Experimental results

Measurements on PuO2 (4f7/2, for Pu) yield a core-level binding energy of 426.2 eV. By experiment, one obtains for TiO2 (2p3/2, oxide grown on metal, for Ti) a core-level binding energy of 459.1 eV.